Laboratory data

compound & method & melting point [°C] \\
\hline
Ag6HgSiSe6 (orthorhombic γ-phase, congruent) & experiment & 939 \\
Pt0.7472Ir0.2528 & experiment & 1840 \\
Mn3Sm2(NO3)12(H2O)24 (incongruent, transition to lower hydrate) & experiment & 70.2 \\
MgCl2 & experiment & 713 \\
TiO2 (congruent) & experiment & 1870 \\
Be(NO3)2(H2O)4 (congruent, hydrate in water system) & experiment & 61 \\
TaB2 & experiment & 3120 \\
CoTi (Pm-3m, CsCl type) & experiment & 1350 \\
PSF2Cl & experiment & -155.2 \\
Au (defined temperature-scale fixed point) & experiment & 1063 \\
LaAg2 (incongruent) & experiment & 864 \\
S (β) & experiment & 119.3 \\
NH3 (solid, triple point) & experiment & -77.74 \\
Fe (Im-3m, bcc) & experiment & 1540 \\
SrHfO3 (congruent, approximate) & experiment & 2730 \\
CrSi2 (hexagonal) & experiment & 1457 \\
NH3 (solid) & experiment & -77 \\
Al6Si2O13 (mullite, incongruent, to alumina plus liquid) & experiment & 1828 \\
Pb3Bi2S6 (incongruent) & experiment & 805 \\
K3AsO4 & experiment & 1310 \\
KFe(SO4)2 (in high SO2 atmosphere) & experiment & 694 \\
CoBe & experiment & 1505 \\
Al (on melting, in porcelain crucible, metal not fully pure) & experiment & 657.1 \\
Ga (triple point, IPTS-68 scale) & experiment & 29.774 \\
LiAlBr4 & experiment & 197 \\
W (approximate value) & experiment & 3400 \\
Zr5Si3 (incongruent (peritectic)) & experiment & 2210 \\
Os (P63/mmc, hcp) & experiment & 3045 \\
CS2 & experiment & -112 \\
LaB3O6 (C2/c, congruent) & experiment & 1145 \\
KNa2 (incongruent, peritectic decomposition to liquid and Na) & experiment & 6.9 \\
W & experiment & 3399 \\